Measured properties

composition & method & magnetic anisotropy constant [MJ/m³] \\
\hline
Fe (Im-3m, bcc, 300 K) & experiment & 0.048 \\
Fe0.50Co0.10Ni0.40 (Fm-3m, fcc, K1; alloy percentages not stated as at.% or wt.%, 295 K) & experiment & 0.0061 \\